Measured properties

Researchers measured VB2 (lattice part) and found that its thermal conductivity is 13.1 W/(m K).
Researchers measured Ta (Im-3m, bcc) and found that its thermal conductivity is 57 W/(m K).
Researchers measured Nb (normal state, RRR = 10, 20 K) and found that its thermal conductivity is 31 W/(m K).
When Fe (α, bcc, 293 K) is measured, the thermal conductivity is 75 W/(m K).
When Ge (diamond cubic, 298 K) is measured, the thermal conductivity is 58.6 W/(m K).
When Yb2Zr2O7 (ceramic, fluorite, corrected to full density, 873 K) is measured, the thermal conductivity is 1.63 W/(m K).
When Mg (173 K) is measured, the thermal conductivity is 178.3 W/(m K).
When Si (polycrystal, 293 K) is measured, the thermal conductivity is 34 W/(m K).